composition	density (experimental) [g/cm³]
KOsNCl4(H2O)2 (Cmc21, X-ray density)	3.2